Reported measurements

BN (ceramic, hexagonal, hot-pressed, 97% BN, parallel to molding pressure, 297 to 623 K) by measurement -> linear thermal expansion coefficient 10.1 10⁻⁶/K
MgAl2O4 (ceramic, cubic spinel, 323 to 673 K) by measurement -> linear thermal expansion coefficient 5.9 10⁻⁶/K